formula, source, reflectance [%]
"Pd3Sb (at 660 nm, stibiopalladinite)", measured, 57.2
"Cu3(CO3)2(OH)2 (at 600 nm, azurite, mean over grain orientations, in air, unpolarised)", measured, 7.7
"NiSb (P63/mmc, at 470 nm, breithauptite, in the basal plane)", measured, 45.5
"InAs (at 619.9 nm, calculated from measured dielectric constants)", measured, 37
Ag (at 200 nm), measured, 27
"PbCuAsS3 (Pmn21, at 580 nm, seligmannite, R1 polarisation)", measured, 31.6
"Rh (film, at 3000 nm, evaporated film)", measured, 92.5
Pd (at 188 nm), measured, 16
"Pd9Te4 (P21/c, at 500 nm, telluropalladinite, polished section)", measured, 47.8
"Mo (at 10600 nm, listed for 9-11 um band)", measured, 94.5
"Bi2S3 (Pnma, at 580 nm, bismuthinite, R1, lower of two polarisations)", measured, 37
"Pd (film, at 400 nm, evaporated on glass, 293 K)", measured, 55